## TiC0.87 (for C, 2073 to 2373 K)
Measured results
diffusion prefactor D0: 45.4 cm²/s

## TaC (reactive diffusion forming the carbide, for C, 2488 to 3018 K)
Measured results
diffusion prefactor D0: 8.8 cm²/s

## Cu (fcc, for Cu)
Measured results
diffusion prefactor D0: 0.16 cm²/s

## PbCl2 (for Pb, 453 to 543 K)
Measured results
diffusion prefactor D0: 120 cm²/s

## Al (for Al)
Measured results
diffusion prefactor D0: 1.98 cm²/s

## Ag (self-diffusion, for Ag)
Measured results
diffusion prefactor D0: 0.44 cm²/s

## Fe0.7Ni0.3 (Fm-3m, gamma, chemical interdiffusion, for Ni, 1273 to 1563 K)
Measured results
diffusion prefactor D0: 15 cm²/s

## Si (dilute, for Al)
Measured results
diffusion prefactor D0: 1.38 cm²/s

## Co (for Co, 1300 to 1600 K)
Measured results
diffusion prefactor D0: 0.2 cm²/s

## Fe (Im-3m, α, non-magnetic (paramagnetic) α-iron, for V)
Measured results
diffusion prefactor D0: 10 cm²/s

## NaCl (doped with 600 ppm Ca, for Ca, 633 to 773 K)
Measured results
diffusion prefactor D0: 0.000235 cm²/s

## Pb (for Au, 463 to 573 K)
Measured results
diffusion prefactor D0: 0.0041 cm²/s

## GaAs (Be concentration about 1e19 cm-3, for Be)
Measured results
diffusion prefactor D0: 2e-05 cm²/s

## V (for N, 633 to 933 K)
Measured results
diffusion prefactor D0: 0.098 cm²/s

## Zr (α, diffusion noted as anisotropic, for O, 673 to 873 K)
Measured results
diffusion prefactor D0: 9.4 cm²/s

## Fe (α, 0-0.1 at% C, for C, 233 to 623 K)
Measured results
diffusion prefactor D0: 0.00394 cm²/s

## Cd (single crystals and polycrystals, for Cd, 473 to 558 K)
Measured results
diffusion prefactor D0: 0.14 cm²/s

## Zn (for Cd, along c, 498 to 689 K)
Measured results
diffusion prefactor D0: 0.11 cm²/s

## Si (intrinsic, substitutional dopant, for In)
Measured results
diffusion prefactor D0: 0.785 cm²/s

## Ag0.9457Ge0.0543 (polycrystal, for Ag, 973 to 1123 K)
Measured results
diffusion prefactor D0: 2.18 cm²/s

## Ag (through the crystal, not grain boundary, for Ag)
Measured results
diffusion prefactor D0: 0.72 cm²/s

## Y2O3 (ceramic, for Y, 1673 to 2073 K)
Measured results
diffusion prefactor D0: 0.000214 cm²/s

## Si (low dopant concentration, for As, 1373 to 1623 K)
Measured results
diffusion prefactor D0: 68.5 cm²/s

## Si0.99Ge0.01 (film, relaxed MBE layer, for B, 1073 to 1198 K)
Measured results
diffusion prefactor D0: 0.034 cm²/s